Reported measurements

Li (78 K) | experimental | elastic constant C12 12.43 GPa
CaF2 (273.1 K) | experimental | elastic constant C12 44.96 GPa
FeO (Fm-3m, rock salt, nonstoichiometric Fe(1-x)O, 298 K) | experimental | elastic constant C12 121 GPa
NaCl | experimental | elastic constant C12 11.2 GPa